composition	band gap (experimental) [eV]
EuSe (Fm-3m, NaCl structure, 4f7 to 4f6(5d6s)1 gap)	1.8
CdS (bulk, approximate value)	2.4
InN (P63mc, wurtzite, direct, single-particle gap, Γ7c-Γ9v, 298 K)	0.68
SiO2 (amorphous, approximate value, 300 K)	9.0
GaAs (F-43m, zincblende, direct, 0 K)	1.52
GaP (F-43m, zincblende, indirect)	2.39
SnS (Pnma, orthorhombic, indirect)	1.0
HgI2 (alpha, tetragonal)	2.13